Values from experiment

## NH4Eu(SO4)2(H2O)4
Experimental results
monoclinic angle β: 96.98 °

## WO2
Experimental results
monoclinic angle β: 120.44 °